Values from experiment

Experiment gives As2O3 a density of 4.15 g/cm³.
Experiments find that Pu (δ', tetragonal, phase stable 451 to 476 C) has a density of 16 g/cm³.
Experiments find that SnMo6S7 (cubic) has a density of 5.69 g/cm³.
Experiment gives Ti (P63/mmc, hexagonal) a density of 4.503 g/cm³.
Experiments find that SnSe (Pnma, orthorhombic) has a density of 6.174 g/cm³.
Experiment gives HgS (metacinnabar, cubic) a density of 7.7 g/cm³.
Experiment gives LuB4 a density of 7.37 g/cm³.
Experiments find that Mg(UO2)2(P0.818As0.182O4)2(H2O)10 (saléeite, natural mineral, As:P = 1:4.5) has a density of 3.27 g/cm³.
Experiments find that SiC (polycrystal, α, sublimed, 99.3% dense, 2000 um grains) has a density of 3.186 g/cm³.
Experiment gives Na6Pb3(PS4)4 (α (trigonal), from X-ray cell, 173 K) a density of 3.439 g/cm³.
Experiments find that Mn(ClO4)2(H2O)6 (hexagonal) has a density of 2.1 g/cm³.
Experiments find that Sb2O3 (Pccn, valentinite, 298 K) has a density of 5.8292 g/cm³.
Experiments find that TlH2PO4 (monoclinic) has a density of 4.726 g/cm³.
Experiment gives PdP3 a density of 5.787 g/cm³.
Experiments find that Sb (298 K) has a density of 6.73 g/cm³.
Experiments find that Al2O3 (ceramic, sintered ceramic, bulk density) has a density of 3.95 g/cm³.
Experiments find that K2BaThO4 (Fm-3m, disordered NaCl type, experimental density) has a density of 5.43 g/cm³.
Experiment gives Pa (β, bcc, 1459 K) a density of 13.87 g/cm³.
Experiment gives Fe3O4 (magnetite, from specific gravity) a density of 5.18 g/cm³.
Experiment gives NaCl a density of 2.167 g/cm³.
Experiment gives Ag1.5Pb22As33.5S72 (argentobaumhauerite, triclinic, calculated from X-ray cell) a density of 5.29 g/cm³.
Experiments find that TaB (orthorhombic, 298 K) has a density of 14.2 g/cm³.
Experiments find that Hg2Cl2 (calomel, 293 K) has a density of 6.97 g/cm³.
Experiment gives BaMgGe (P4/nmm, anti-PbFCl type, directly measured density) a density of 4.54 g/cm³.
Experiment gives Pt0.552Rh0.448 (Pt-30 wt% Rh alloy) a density of 17.6 g/cm³.
Experiments find that ZrSiO4 (I41/amd, zircon, calculated from X-ray cell) has a density of 4.714 g/cm³.
Experiment gives Al2O3 (corundum, impure natural mineral) a density of 3.95 g/cm³.
Experiments find that HoB2 (AlB2 type, calculated from lattice constants) has a density of 8.8 g/cm³.
Experiment gives TiN0.72 (Fm-3m, polycrystal, NaCl type) a density of 5.235 g/cm³.
Experiments find that TiH2 (fcc) has a density of 3.738 g/cm³.
Experiments find that KI has a density of 3.175 g/cm³.
Experiment gives Al2(PO4)(SO4)OH(H2O)9 (sanjuanite, microscopic fibrous aggregate) a density of 1.94 g/cm³.